Experiment gives SrTiO3 a Poisson's ratio of 0.237.
Experiments find that Y2O3 (293 K) has a Poisson's ratio of 0.298.
Experiment gives LiF (polycrystal, cubic, 293 K) a Poisson's ratio of 0.21.
Experiments find that Au (Fm-3m, fcc) has a Poisson's ratio of 0.42.
Experiments find that Yb (β, 298 K) has a Poisson's ratio of 0.207.
Experiments find that Al2O3 (ceramic, 99.5% Al2O3, 298 K) has a Poisson's ratio of 0.22.
Experiment gives Ag a Poisson's ratio of 0.35.
Experiment gives Al67Zr25Fe8 (Pm-3m, L1_2) a Poisson's ratio of 0.22.
Experiments find that B4C (ceramic) has a Poisson's ratio of 0.162.
Experiments find that Si3N4 (amorphous, film, PECVD, mixed frequency, from ripple periods) has a Poisson's ratio of 0.253.
Experiments find that Pb (polycrystal, fcc, derived from measured Young's and bulk moduli) has a Poisson's ratio of 0.434.
Experiment gives KAl3Si3O10(OH)2 (muscovite) a Poisson's ratio of 0.28.
Experiment gives TiB2 (polycrystal, purity > 98%, 1273 K) a Poisson's ratio of 0.11.
Experiments find that Y (275 K) has a Poisson's ratio of 0.241.
Experiment gives BeO (ceramic, 99.5% beryllia, about 95% dense) a Poisson's ratio of 0.26.
Experiments find that H2O (polycrystal, ice, dynamic, fresh-water ice, 258 K) has a Poisson's ratio of 0.33.
Experiments find that CsCl (polycrystal, cubic, 293 K) has a Poisson's ratio of 0.27.
Experiments find that Cu6Sn5 (NiAs type) has a Poisson's ratio of 0.32.
Experiments find that In (I4/mmm, body-centered tetragonal, 293 K) has a Poisson's ratio of 0.441.
Experiment gives V (298 K) a Poisson's ratio of 0.37.
Experiment gives YBa2Cu3O7 (ceramic, oxygen content 7-x) a Poisson's ratio of 0.21.
Experiment gives Ge (298 K) a Poisson's ratio of 0.27.
Experiment gives Nd (derived from other measured elastic data) a Poisson's ratio of 0.306.
Experiments find that Pb (approximate value, 298 K) has a Poisson's ratio of 0.43.